Laboratory data

In the laboratory, PbBr2 (given as specific gravity) shows a density of 6.66 g/cm³.
In the laboratory, CdSeO4(H2O)2 (orthorhombic, 298 K) shows a density of 3.62 g/cm³.
According to lab measurements, Fe2O3 (R-3c, hematite, specific gravity) has a density of 5.3 g/cm³.
According to lab measurements, Hg (R-3m, rhombohedral, X-ray density) has a density of 14.492 g/cm³.
According to lab measurements, AgNO2 (298 K) has a density of 4.35 g/cm³.
According to lab measurements, Ca2Al2SiO7 (gehlenite, specific gravity, 298 K) has a density of 3.038 g/cm³.
In the laboratory, NaIn(WO4)2 (P2/c) shows a density of 7.13 g/cm³.
According to lab measurements, Bi0.9Nd0.1FeO3 (ceramic, X-ray density, nominal composition, minor impurity phases present) has a density of 8.28 g/cm³.
In the laboratory, Ce3Ni0.5SnS7 (hexagonal, calculated from lattice parameters) shows a density of 4.901 g/cm³.
In the laboratory, Na0.2Mn0.2Ti0.8F3 (R-3c, rhombohedral) shows a density of 3.045 g/cm³.
According to lab measurements, Na2Ti2Si2O9 (ramsayite, mineral specific gravity) has a density of 3.43 g/cm³.
In the laboratory, Te3Cl2 (P21/c, X-ray density) shows a density of 4.98 g/cm³.